compound & method & pressure derivative of the bulk modulus \\
\hline
LiF (298 K) & experiment & 4.8 \\
NaCl (Fm-3m, rock salt, adiabatic modulus, isothermal pressure derivative, 295 K) & experiment & 5.27 \\
NaF (villiaumite, isothermal) & experiment & 5.2 \\
CaF2 (Fm-3m, fluorite, adiabatic modulus) & experiment & 4.92 \\